When LiNbO3 is measured, the band gap is 3.78 eV. Researchers measured Si (liquid helium temperature, 4.2 K) and found that its band gap is 1.17 eV. When InP (F-43m, zincblende, 300 K) is measured, the band gap is 1.35 eV. When Al0.35Ga0.15In0.5P (film, indirect, Xc-Γv, PL peak energy, disordered alloy, photoluminescence, 12 K) is measured, the band gap is 2.33 eV. When SnSe (orthorhombic) is measured, the band gap is 0.9 eV. Researchers measured HfO2 (amorphous, electron energy loss spectroscopy) and found that its band gap is 5.7 eV. When GaAs (from I-V curves on (110) surface, scanning tunneling spectroscopy) is measured, the band gap is 1.43 eV. When TiO2 (anatase, approximate, indirect; typical anatase value) is measured, the band gap is 3.1 eV. When AlSb (F-43m, zincblende, 298 K) is measured, the band gap is 1.52 eV. Researchers measured Ga0.513In0.487P (film, PL peak energy, partially ordered, grown on (001) GaAs, composition from Raman, photoluminescence peak, 298 K) and found that its band gap is 1.8 eV. Researchers measured Ga0.41In0.59Sb (ESR and optical, 300 K) and found that its band gap is 0.31 eV. Researchers measured Al0.1248Ga0.3952In0.48P (film, direct, lattice matched to GaAs, photoluminescence) and found that its band gap is 2.07 eV. Researchers measured ZnS (P63mc, wurtzite, direct, 300 K) and found that its band gap is 3.76 eV. When Cs2PdBr6 (vacancy-ordered double perovskite) is measured, the band gap is 1.6 eV. When ZnS (lightly doped, 300 K) is measured, the band gap is 3.6 eV. Researchers measured CuInSe2 (free exciton line plus 7.5 meV exciton binding energy, photoluminescence, 4.2 K) and found that its band gap is 1.05 eV. Researchers measured Bi2Te3 (R-3m, indirect, approximate) and found that its band gap is 0.15 eV. Researchers measured CsI (at zero pressure) and found that its band gap is 6.4 eV. Researchers measured ZnS (P63mc, wurtzite, direct, 300 K) and found that its band gap is 3.73 eV. Researchers measured SnS2 (layered dichalcogenide) and found that its band gap is 2.2 eV. When PbI2 is measured, the band gap is 2.4 eV. When KI (77 K) is measured, the band gap is 6.5 eV. When MnSi1.73 (resistivity vs temperature) is measured, the band gap is 0.7 eV. When GaSb (direct) is measured, the band gap is 0.71 eV. Researchers measured InP (at low temperature) and found that its band gap is 1.42 eV. When CrSi2 (thermal gap from resistivity slope, high-temperature resistivity) is measured, the band gap is 0.3 eV. When In2Te3 (α, thermal gap, Hall effect) is measured, the band gap is 1.12 eV. Researchers measured CuInSe2 (direct, 300 K) and found that its band gap is 1.04 eV. When HfO2 (nominal reported gap) is measured, the band gap is 5.8 eV. Researchers measured SrTiO3 (n-type) and found that its band gap is 3.4 eV. When InAs0.57P0.43 (direct, 300 K) is measured, the band gap is 0.74 eV. Researchers measured BiOBr (approximate value) and found that its band gap is 2.6 eV.